compound	bulk modulus (measured) [GPa]
Zr0.897Y0.206O2.103 (Fm-3m, fluorite, adiabatic, 298 K)	173
Ce3Bi4Pt3 (approximate, low-temperature limit (T to 0 K))	95
TlNO3	24
Dy (300 K)	40